Reported measurements

By experiment, one obtains for Bi3.6Pr0.4Ti3O12 (ceramic) a ferroelectric Curie temperature of 518 °C. Measurements on PbTiO3 (perovskite) yield a ferroelectric Curie temperature of 495 °C. By experiment, one obtains for BaTiO3 (tetragonal, approximate, to cubic paraelectric phase) a ferroelectric Curie temperature of 130 °C. Measurements on La2Ti2O7 (ceramic, perovskite layer, textured) yield a ferroelectric Curie temperature of 1461 °C.